## SrHfO3
Measured results
melting point: 3200 K

## SiClF3
Measured results
melting point: 133 K

## AlRu (Pm-3m, CsCl type)
Measured results
melting point: 2300 K

## Nb
Measured results
melting point: 2760 K

## H2 (solid, triple point)
Measured results
melting point: 13.96 K

## LaGaO3
Measured results
melting point: 2023 K

## PbI2
Measured results
melting point: 685 K

## SiO2 (cristobalite)
Measured results
melting point: 2003 K

## Ti (Im-3m, bcc)
Measured results
melting point: 1940 K

## H2 (solid, at triple point, 54 torr)
Measured results
melting point: 13.92 K

## WCl6
Measured results
melting point: 553 K

## CsI
Measured results
melting point: 894 K